Experimental results

- AgNO3 (between modifications III and IV, 273 K): transition pressure (lab-measured) 4.2365 GPa
- ThSe (Fm-3m, NaCl type, to CsCl type): transition pressure (lab-measured) 15 GPa
- MgSiO3 (ilmenite, to perovskite, 1873 K): transition pressure (lab-measured) 23 GPa
- Si44I10 (to amorphous, pressure of completion): transition pressure (lab-measured) 47 GPa
- H2O (ice VII, to ice X (bcc, symmetric hydrogen bonds), approximate): transition pressure (lab-measured) 60 GPa
- GaN (P63mc, wurtzite, to rock salt, onset on compression): transition pressure (lab-measured) 53.6 GPa
- I2 (molecular solid, molecular dissociation to monatomic structure): transition pressure (lab-measured) 21 GPa
- Cs (bcc, to close-packed structure): transition pressure (lab-measured) 2.1575 GPa
- CaCO3 (CaCO3-III (triclinic), to triclinic CaCO3-VI, on compression, 298 K): transition pressure (lab-measured) 16 GPa
- NaClO3 (between phases III and IV, 443 K): transition pressure (lab-measured) 3.9511 GPa
- SiO2 (quartz, to coesite, nominal pressure on compression, salt cell, 1273 K): transition pressure (lab-measured) 3.12 GPa
- Li (Im-3m, bcc, to fcc, 298 K): transition pressure (lab-measured) 6.9 GPa
- Cd0.3Mn0.7Te (F-43m, powder, zincblende, to rocksalt (B1)): transition pressure (lab-measured) 2.4 GPa
- Fe3O4 (to unspecified high-pressure phase, approximate): transition pressure (lab-measured) 20 GPa
- UAs (Fm-3m, NaCl type, to CsCl type): transition pressure (lab-measured) 20 GPa
- B (β, to α, equilibrium, 1400 K): transition pressure (lab-measured) 4 GPa